Q: What bond length has been measured for WOCl4 (for W-Cl)?
A: 2.3 Å.